Experiment gives W a vacancy formation energy of 4 eV.
Experiments find that Al has a vacancy formation energy of 0.71 eV.